Q: What density has been measured for Mg (polycrystal, extruded, 0.15% porosity)?
A: 1.737 g/cm³.